Laboratory data

LiNbO3 (constant electric displacement (piezoelectrically stiffened), along 36° rotated Y) | experimental | longitudinal speed of sound 7.36 km/s
CaMgSi2O6 (diopside, along [001]) | experimental | longitudinal speed of sound 8.6 km/s
SrF2 (cubic, along [111], 298 K) | experimental | longitudinal speed of sound 5.3 km/s
Mg0.8Fe0.2SiO3 (bronzite (orthopyroxene), along [010]) | experimental | longitudinal speed of sound 6.918 km/s
MnO (isotropic average from elastic moduli, 400 K) | experimental | longitudinal speed of sound 6.63 km/s
BeB2 (ceramic, contains a small amount of Be2B, sample density 2.25 g/cm3) | experimental | longitudinal speed of sound 12.8 km/s
KCl (along [110], 293 K) | experimental | longitudinal speed of sound 3.85 km/s
LiNbO3 (propagation along x, along a) | experimental | longitudinal speed of sound 6.5487 km/s